The accepted value for the energy gap of Cs2Cd3Te4 is about 2.45 eV. The accepted value for the energy gap of diantimony tritelluride is 0.3 eV.